composition	unit cell (lab-measured)
Ba8.01Ga16.57Sn28.62Sb0.81 (I-43m, type-VIII clathrate, Sn flux, 300 K)	a = 11.57 Å
Mn3(AsO4)(OH)4 (flinkite)	a = 9.55 Å, b = 13.11 Å, c = 5.25 Å
Sm6Ge2.5S14 (hexagonal, Dy6Ge2.5S14 type)	a = 9.94 Å, c = 5.82 Å
Dy2Ni3Al7 (hexagonal)	a = 17.82 Å, c = 3.99 Å